SnI4 (at 589 nm, 298 K) was studied experimentally, and its refractive index equals 2.1.
As measured, Ca2Na3(SO4)3(OH) (at 589 nm, cesanite) is found to have a refractive index of 1.6.
As measured, SrTiO3 (cubic (m3m)) is found to have a refractive index of 2.4.
As measured, Fe3(OH)2Si4O10 (at 589 nm, minnesotaite, least principal value) is found to have a refractive index of 1.6.
As measured, Na2S2O3(H2O)5 (P21/c, at 589 nm, middle principal value) is found to have a refractive index of 1.5.
As measured, K2FeCl4(H2O)2 (at 589 nm, douglasite, monoclinic, treated as uniaxial, in the basal plane) is found to have a refractive index of 1.5.
As measured, Na2Ca2(SiO3)3 (at 589 nm, middle principal value) is found to have a refractive index of 1.6.
As measured, KBr (at 3500 nm) is found to have a refractive index of 1.5.
KAlSi3O8 (at 589 nm, orthoclase, yellow variety, least principal value) was studied experimentally, and its refractive index equals 1.5.
KNbO3 (at 633 nm, orthorhombic, middle principal value, 295 K) was studied experimentally, and its refractive index equals 2.3.
AgGaSe2 (I-42d, at 725 nm, along c) was studied experimentally, and its refractive index equals 2.9.
As measured, Al2O3 (corundum, average index) is found to have a refractive index of 1.8.
As measured, LaF3 (film, near-infrared) is found to have a refractive index of 1.5.
Al2O3 (film, at 1030 nm) was studied experimentally, and its refractive index equals 1.6.
As measured, LiI(H2O)3 (at 589 nm, least principal value) is found to have a refractive index of 1.6.
As measured, Na2H2P2O6(H2O)6 (at 535 nm, middle principal value) is found to have a refractive index of 1.5.
FeWO4 (ferberite, single listed value for biaxial crystal) was studied experimentally, and its refractive index equals 2.3.
AgGaS2 (at 632.8 nm, in the basal plane) was studied experimentally, and its refractive index equals 2.5.
Al2SiO5 (Pnnm, at 589 nm, andalusite, middle principal value) was studied experimentally, and its refractive index equals 1.6.
HgS (at 10000 nm, α, along c, 298 K) was studied experimentally, and its refractive index equals 2.9.
LuAlO3 (perovskite, 0.10% Ce-doped) was studied experimentally, and its refractive index equals 1.9.
As measured, Pb3Ge(SO4)2(OH)6(H2O)3 (at 589 nm, fleischerite, along c) is found to have a refractive index of 1.8.
As measured, EuO (Fm-3m, rock salt, at the 4f-5d absorption edge) is found to have a refractive index of 2.2.
As measured, InN is found to have a refractive index of 2.9.
NaClO3 (at 656 nm, cubic) was studied experimentally, and its refractive index equals 1.5.
As measured, Ge (amorphous, film, at 12400 nm, sputtered at 300 K) is found to have a refractive index of 4.3.
As measured, ZnSe (film, nominal value) is found to have a refractive index of 2.4.
As measured, BaTi0.98Fe0.02O3 (film, at 532 nm) is found to have a refractive index of 2.1.
As measured, NaCu2(SO4)2(OH)(H2O) (at 589 nm, natrochalcite) is found to have a refractive index of 1.7.
As measured, Pt (film, at 122 nm, evaporated) is found to have a refractive index of 1.3.
PbSO4 (at 589 nm, anglesite, middle principal value, 373 K) was studied experimentally, and its refractive index equals 1.9.
As measured, La4(SiO4)3 (at 589 nm, middle principal value) is found to have a refractive index of 1.9.